Researchers measured PbZr0.46Ti0.54O3 (film, random orientation, film on substrate) and found that its piezoelectric coefficient d33 is 126 pC/N.